Reported measurements

As measured, Si (donor (0/+), interstitial, for Fe) is found to have a defect level above the valence band of 0.385 eV.

As measured, GaAs (hole trap activation energy, Fe-diffused VPE material, interpreted as Fe-related, for Fe) is found to have a defect level above the valence band of 0.59 eV.

As measured, Ge (acceptor, one of two levels, for Cu) is found to have a defect level above the valence band of 0.53 eV.

GaAs (d4/d3 transition, Gibbs free energy, emission data extrapolated to 300 K, for Cr, 300 K) was studied experimentally, and its defect level above the valence band equals 0.76 eV.